Reported measurements

[lab-measured] (NH4)2UO2(SO4)2(H2O)2 (at 589 nm, least principal value): refractive index = 1.6
[lab-measured] Al2SiO5 (at 589 nm, andalusite, least principal value): refractive index = 1.6
[lab-measured] Mn2(AsO4)(OH) (at 589 nm, sarkinite, middle principal value): refractive index = 1.8
[lab-measured] LiNbO3 (at 589 nm, least principal value): refractive index = 2.2
[lab-measured] TiN0.6C0.4 (at 600 nm): refractive index = 1.5
[lab-measured] CdCl2 (at 589 nm, middle principal value): refractive index = 1.9
[lab-measured] RbH2AsO4 (at 347 nm, in the basal plane, 293 K): refractive index = 1.6
[lab-measured] ZrSiO4 (at 589 nm, zircon, average over directions): refractive index = 2
[lab-measured] KNbO3 (at 633 nm, orthorhombic mm2, n2, greatest principal value): refractive index = 2.3
[lab-measured] Y3Al5O12 (at 1000 nm, Nd-doped laser crystal): refractive index = 1.8
[lab-measured] NaBr(H2O)2 (P21/c, at 589 nm, monoclinic, least principal value): refractive index = 1.5
[lab-measured] H2O (at 589 nm, ice, hexagonal, single value): refractive index = 1.3
[lab-measured] CaMg(CO3)2 (R-3, at 589 nm, dolomite, in the basal plane): refractive index = 1.7
[lab-measured] Mn3O4 (I41/amd, at 671 nm, hausmannite, natural, Batesville sample, in the basal plane): refractive index = 2.5
[lab-measured] SiO2 (at 589 nm, quartz, 293 K): refractive index = 1.5
[lab-measured] CaAl2Si3O10(H2O)5 (levynite, single listed index): refractive index = 1.5
[lab-measured] MgF2 (at 632.8 nm, 298 K): refractive index = 1.4
[lab-measured] ZnSO4(H2O)7 (at 656 nm, orthorhombic, middle principal value): refractive index = 1.5
[lab-measured] LiNH4SO4 (at 671 nm, lithium line, middle principal value, 298 K): refractive index = 1.4
[lab-measured] Sb2O3 (film): refractive index = 2
[lab-measured] SrCe(CO3)2(OH)(H2O) (Pnma, at 589 nm, ancylite, least principal value): refractive index = 1.6
[lab-measured] NaAlSi2O6 (C2/c, at 589 nm, jadeite, middle principal value): refractive index = 1.6
[lab-measured] CaHAsO4(H2O)2 (at 589 nm, pharmacolite, middle principal value): refractive index = 1.6
[lab-measured] Zn(H2O)(HOAsO3) (at 589 nm, koritnigite, least principal value): refractive index = 1.6